Values from experiment

- PuF3: heat of fusion (experimental) 54.4 kJ/mol
- Na4P2O7: heat of fusion (experimental) 59 kJ/mol